Experimental results

- LaOI (P4/nmm, PbFCl type, to four I, for La-I): bond length (measured) 3.48 Å
- YCrO3 (Pnma, orthorhombic, mean of 8 Y-O in first shell, for Y-O): bond length (measured) 2.41 Å
- Rb2BeF4 (γ, Rb(II) site, mean of 8 neighbours, for Rb-F): bond length (measured) 2.85 Å
- CdS (F-43m, zinc blende, for Cd-S): bond length (measured) 2.527 Å
- H2O (P63/mmc, ice Ih, hydrogen-bonded O...O parallel to the sixfold axis, for O-O, along c): bond length (measured) 2.752 Å
- PdSb (P63/mmc, NiAs type, for Pd-Sb): bond length (measured) 2.738 Å
- NdBa2Cu3O6.85 (Pmmm, orthorhombic, Ba-O(2), for Ba-O): bond length (measured) 2.931 Å
- KAu(NO3)4 (mean Au-O length in the square-planar tetranitratoaurate ion, for Au-O): bond length (measured) 2 Å
- TiCl3 (for Ti-Cl): bond length (measured) 2.47 Å
- BaMgGe (P4/nmm, anti-PbFCl type, for Mg-Ge): bond length (measured) 2.83 Å
- AgCl (for Ag-Cl): bond length (measured) 2.774 Å
- W0.64N (P63/mmc, δ_H^III, for W-N): bond length (measured) 2.15 Å
- Cs4Co3F10 (M-F within face-sharing octahedra, for Co-F): bond length (measured) 2.057 Å
- VC (Fm-3m, NaCl type, for V-C): bond length (measured) 2.07 Å
- K (Im-3m, bcc, for K-K, 298 K): bond length (measured) 4.63 Å
- CrLaS3 (triclinic, average cell of layered misfit structure, for Cr-S): bond length (measured) 2.39 Å
- ZnF2(Pb5(CrO4)3SiO4)2 (P-1, hemihedrite, Pb(2)-F, for Pb-F): bond length (measured) 2.42 Å
- Rb2O2 (for Rb-O): bond length (measured) 2.85 Å
- Zr (hexagonal, to closest atom out of basal plane, for Zr-Zr): bond length (measured) 3.18 Å
- Fe83B17 (amorphous, for Fe-Fe): bond length (measured) 2.56 Å
- Ni5SnB2O10 (Pnma, B(2) site, one of three distances, for B-O): bond length (measured) 1.39 Å
- Mo2BC (Mo2BC type (oC16), for Mo-B): bond length (measured) 2.31 Å
- Cd(OH)2 (CdX2 type, for Cd-O): bond length (measured) 2.314 Å
- CrP (Pnma, MnP type, within P zigzag chains, for P-P): bond length (measured) 2.644 Å
- Rb2Pt(CN)4Cl0.30(H2O)3 (P4mm, longer of two intrachain distances, for Pt-Pt, 298 K): bond length (measured) 2.924 Å
- RbBr (Fm-3m, NaCl type (B1), for Rb-Br): bond length (measured) 3.434 Å
- Gd2Cl3N (α, average distance, for Gd-N): bond length (measured) 2.27 Å
- GdFeO3 (Pnma, shortest of three Fe-O distances, for Fe-O): bond length (measured) 2 Å
- NiF2 (P42/mnm, rutile, two equal bonds of MX6 octahedron, for Ni-F): bond length (measured) 1.981 Å
- BiSe (P-3m1, trigonal, within Bi2 double layer, for Bi-Bi): bond length (measured) 3.05 Å
- Rb9O2 (shortest, within cluster, for Rb-Rb): bond length (measured) 3.54 Å
- Fe3S4 (Fd-3m, powder, greigite, octahedral site, for Fe-S): bond length (measured) 2.464 Å